Mo5SiB2
Band gap: 0 eV

InMo3Se3
Band gap: 0 eV